Reported measurements

Researchers measured Cd(OH)Cl (P63mc, Cd(OH)Cl type (C27)) and found that its unit cell is a = 3.665 Å.
When Fe0.6Rh0.4 (Pm-3m, CsCl type, annealed 10 d at 1000 C) is measured, the unit cell is a = 2.981 Å.
When Sc2GeO5 (monoclinic, B2/b setting, unique axis c, gamma 93.5 deg) is measured, the unit cell is a = 10.927 Å, b = 10.656 Å, c = 10.486 Å.
Researchers measured GdNi2B2 (298 K) and found that its unit cell is a = 8.42 Å, b = 5.278 Å, c = 6.886 Å.
Researchers measured YGdTbDyHo (P63/mmc, hcp) and found that its unit cell is a = 3.63 Å, c = 5.66 Å.
When Na2MgSiO4 (superstructure cell) is measured, the unit cell is b = 10.968 Å.
Researchers measured Cu2CdSnSe4 (F-43m, film, sphalerite, cubic sphalerite subcell, spray pyrolysis) and found that its unit cell is a = 5.72 Å.
When Ag0.82Tb3GeSe7 (hexagonal) is measured, the unit cell is a = 10.364 Å, c = 6.04 Å.
Researchers measured LuPO4 (I41/amd, xenotime) and found that its unit cell is a = 6.783 Å, c = 5.947 Å.
Researchers measured SrSm2S4 (I-43d, Th3P4 type) and found that its unit cell is a = 8.595 Å.
Researchers measured PbCd0.25Mn0.25Ta0.5O3 (pyrochlore type, pseudocubic) and found that its unit cell is a = 10.531 Å.
Researchers measured SmFe4As12 (Im-3, filled skutterudite) and found that its unit cell is a = 8.3 Å.
When V3Pb (Pm-3n, A15) is measured, the unit cell is a = 4.937 Å.
When Tl2CaBa2Cu2O8 (I4/mmm, pseudo-tetragonal cell) is measured, the unit cell is a = 3.9 Å.
When Ce4.8Ga3.2 (P4/ncc, Ba5Si3 type) is measured, the unit cell is a = 8.066 Å, c = 14.495 Å.
When Ca9.55Ag0.45(PO4)6(OH)1.55 (P63/m, apatite) is measured, the unit cell is a = 9.439 Å, c = 6.911 Å.